IrMo₃
Band gap: 0 eV

ZnMoO₄
Band gap: 3.22 eV